Measured properties

Experiments find that LiBO2(H2O)8 (trigonal) has a melting point of 47 °C.
Experiment gives CaB4O7 (congruency uncertain) a melting point of 986 °C.